Q: What density has been measured for ZrO2 (baddeleyite)?
A: 5.8 g/cm³.

Task: give the experimental result for Ni5P2 (P-3).
Answer: density 7.3 g/cm³

Q: What density has been measured for SN (296 K)?
A: 2.3 g/cm³.

Q: What density has been measured for Sn (higher of two allotrope values, 293 K)?
A: 7.3 g/cm³.

Task: give the experimental result for Cu(BF4)2(H2O)6.
Answer: density 2.2 g/cm³

Task: give the experimental result for Pr (Im-3m, β, bcc, 1094 K).
Answer: density 6.6 g/cm³

Task: give the experimental result for YbC2.
Answer: density 8.1 g/cm³

Q: What density has been measured for S (monoclinic β, 293 K)?
A: 2 g/cm³.

Task: give the experimental result for SiO2 (quartz, 293 K).
Answer: density 2.6 g/cm³

Task: give the experimental result for Cr3C2 (orthorhombic).
Answer: density 6.7 g/cm³

Task: give the experimental result for Na4Mn5Si10O24(OH)6(H2O)6 (P31m, zakharovite, calculated from unit cell).
Answer: density 2.7 g/cm³

Task: give the experimental result for Ni3(AsO4)2 (P21/c, xanthiosite, X-ray density).
Answer: density 5.4 g/cm³